Values from experiment

By experiment, one obtains for KAl3Si3O10(OH)2 (muscovite, cylindrical diffusion geometry, for Ar) a diffusion prefactor D0 of 0.00039 cm²/s.

By experiment, one obtains for Ag0.25Au0.75 (for Au, 990 to 1265 K) a diffusion prefactor D0 of 0.041 cm²/s.

By experiment, one obtains for Na (for Na) a diffusion prefactor D0 of 0.2 cm²/s.

By experiment, one obtains for Fe0.931Ti0.069 (for Fe, 1273 to 1673 K) a diffusion prefactor D0 of 0.4 cm²/s.

Measurements on Fe (α and δ, Fe + 0.1% Al, for O) yield a diffusion prefactor D0 of 0.037 cm²/s.

By experiment, one obtains for Fe (Fm-3m, γ, at 0.1 wt% C, steels with minor impurities, for C, 1023 to 1523 K) a diffusion prefactor D0 of 0.072 cm²/s.

By experiment, one obtains for Si (intrinsic doping, inert N2 ambient, for P, 1373 to 1573 K) a diffusion prefactor D0 of 3.7 cm²/s.

Measurements on Zn (for Cd, in the basal plane, 497 to 689 K) yield a diffusion prefactor D0 of 0.117 cm²/s.

By experiment, one obtains for Fe (α, for C) a diffusion prefactor D0 of 2.2 cm²/s.

By experiment, one obtains for Fe0.8Ni0.2 (γ, for Fe) a diffusion prefactor D0 of 71 cm²/s.

By experiment, one obtains for Si (for B, 1373 to 1523 K) a diffusion prefactor D0 of 2.46 cm²/s.

By experiment, one obtains for Fe (α, dilute, below 1800 K, for C) a diffusion prefactor D0 of 0.0079 cm²/s.

By experiment, one obtains for Ge (for As, 773 to 973 K) a diffusion prefactor D0 of 3 cm²/s.

Measurements on Zr (bcc, for Zr) yield a diffusion prefactor D0 of 1.3 cm²/s.

Measurements on Ti (polycrystal, β, second term (A2) of two-exponential fit, for Nb, 1273 to 1923 K) yield a diffusion prefactor D0 of 0.005 cm²/s.

Measurements on Fe (α, for H, 423 to 923 K) yield a diffusion prefactor D0 of 0.00088 cm²/s.

By experiment, one obtains for Cu (approximate value, for Zn) a diffusion prefactor D0 of 0.21 cm²/s.

Measurements on Li (polycrystal, for Na, 325 to 449 K) yield a diffusion prefactor D0 of 0.41 cm²/s.

By experiment, one obtains for Ge (for P) a diffusion prefactor D0 of 12.3 cm²/s.

Measurements on PbTe (2e+18 carriers per cm³, p-type, for Pb, 533 to 773 K) yield a diffusion prefactor D0 of 2.9e-05 cm²/s.

By experiment, one obtains for Si (neutral-vacancy term, intrinsic, for B) a diffusion prefactor D0 of 0.037 cm²/s.

By experiment, one obtains for Au (for Ag, 903 to 1283 K) a diffusion prefactor D0 of 0.072 cm²/s.

Measurements on Cr (for Ni, 1500 to 1689 K) yield a diffusion prefactor D0 of 3.35 cm²/s.

Measurements on Ti (polycrystal, β, first term (A1) of two-exponential fit, for Ta, 1187 to 1873 K) yield a diffusion prefactor D0 of 13 cm²/s.